Measured properties

GaN (film, GaN/AlN growth order, on SiC or Al2O3, with AlN, GaN's edge is higher) by measurement -> size of the valence band offset 0.8 eV
InN (with AlN, InN's edge is higher) by measurement -> size of the valence band offset 1.3 eV
Si (with GaAs) by measurement -> size of the valence band offset 0.05 eV
InN (P63mc, wurtzite, nonpolar side facets of nanorod heterostructure, polarisation-free, with GaN) by measurement -> size of the valence band offset 0.8 eV